compound	cohesive energy (experimental) [eV per atom]
CuBr	2.9
KBr (Fm-3m, NaCl structure)	2.94
GaAs (enthalpy of atomisation)	3.17
Ge (sublimation energy)	4.07